Mn5SiC | lab-measured | Curie temperature 284 K
YCo4B (P6/mmm, CeCo4B type) | lab-measured | Curie temperature 375 K
(Y3Fe5O12)0.3(Ca3Fe2Si3O12)0.7 (ferrimagnetic garnet, listed as Néel temperature) | lab-measured | Curie temperature 234 K
UNi0.7Fe0.3Al (P-62m, ZrNiAl type) | lab-measured | Curie temperature 15 K
SmCo3NiB | lab-measured | Curie temperature 424 K
TbGa (Cmcm, CrB type) | lab-measured | Curie temperature 155 K
Nd3S4 | lab-measured | Curie temperature 42 K
Ga0.875Mn0.125As (film, 12.5% Mn doping, optimized annealed film) | lab-measured | Curie temperature 185 K
UNiSi2 | lab-measured | Curie temperature 95 K
Cu2MnAl (ordered β (Heusler)) | lab-measured | Curie temperature 630 K
Na2NiCrF7 (weberite type) | lab-measured | Curie temperature 4 K
Tb (ferromagnetic to helimagnetic) | lab-measured | Curie temperature 220 K